Values from experiment

[measured] La2Ti2O7 (ceramic, perovskite layer): ferroelectric Curie temperature = 1460 °C
[measured] Pb(Zr0.55Ti0.45)O3 (ceramic, sol-gel): ferroelectric Curie temperature = 393 °C